Experiment gives Fe0.947O (1650 K) a heat of fusion of 31.3 kJ/mol. Experiments find that NpF6 has a heat of fusion of 17.527 kJ/mol. Experiment gives Ba (beta, cubic) a heat of fusion of 7.66 kJ/mol. Experiments find that Ga2O3 (monoclinic) has a heat of fusion of 100 kJ/mol. Experiments find that Na2SO4 has a heat of fusion of 23.6 kJ/mol. Experiment gives In a heat of fusion of 3.291 kJ/mol. Experiment gives Ga (α) a heat of fusion of 5.59 kJ/mol. Experiments find that MoO3 (orthorhombic) has a heat of fusion of 48 kJ/mol. Experiments find that Si has a heat of fusion of 50.63 kJ/mol. Experiments find that PbSO4 has a heat of fusion of 40.1 kJ/mol. Experiment gives Nb (bcc) a heat of fusion of 30.5 kJ/mol. Experiment gives SnS (β) a heat of fusion of 31.58 kJ/mol. Experiment gives BeF2 a heat of fusion of 4.77 kJ/mol. Experiment gives KBr a heat of fusion of 26 kJ/mol. Experiments find that Ca has a heat of fusion of 8.36 kJ/mol. Experiments find that NbCl5 has a heat of fusion of 36.819 kJ/mol. Experiments find that Cr5Si3 has a heat of fusion of 254.4 kJ/mol. Experiments find that Mg (P63/mmc, hcp) has a heat of fusion of 8.954 kJ/mol. Experiment gives TlBr (cubic) a heat of fusion of 16.4 kJ/mol. Experiment gives K (Im-3m, bcc) a heat of fusion of 2.38 kJ/mol. Experiments find that O2 (Pm-3n, γ, cubic) has a heat of fusion of 0.4448 kJ/mol. Experiment gives SiO2 (cristobalite) a heat of fusion of 8.16 kJ/mol. Experiment gives Mg2Si (Fm-3m, C1) a heat of fusion of 85.8 kJ/mol. Experiments find that CaAl2 (cubic) has a heat of fusion of 63.2 kJ/mol. Experiments find that Tl4SnSe3 has a heat of fusion of 95 kJ/mol. Experiment gives Sn (white tin) a heat of fusion of 7.03 kJ/mol. Experiments find that HF (solid) has a heat of fusion of 3.928 kJ/mol. Experiments find that BeF2 (hexagonal) has a heat of fusion of 4.8 kJ/mol. Experiments find that Mg2TiO4 has a heat of fusion of 129.7 kJ/mol. Experiments find that CS2 has a heat of fusion of 4.4 kJ/mol. Experiments find that La has a heat of fusion of 6.3 kJ/mol. Experiments find that Na2Te (Fm-3m, C1 type) has a heat of fusion of 13.8 kJ/mol.